Values from experiment

composition	cohesive energy (measured) [kcal/mol]
Mo (heat of sublimation at 25 C, 298 K)	159
MgCl2	256.9
Ca (sublimation energy, 0 K)	42
KF (experimental atomization energy per formula unit)	175.8
Cu (heat of sublimation, 298 K)	81.2
Sb (heat of sublimation, 298 K)	60.8
Na2O (atomization energy per formula unit)	210.8
Re (atomization enthalpy at 298 K, 298 K)	185
Cu	81.5
Ne (solid, at 298.15 K or the melting point, whichever is lower)	0.5
Nd (heat of vaporization at 0 K, 0 K)	78.5
KF	186